Measured properties

As measured, Li2SO4(H2O) (monoclinic) is found to have a piezoelectric coefficient d23 of 1.7 pC/N. As measured, BiB3O6 (converse effect, axis 2 along monoclinic unique axis) is found to have a piezoelectric coefficient d23 of -2.9 pC/N.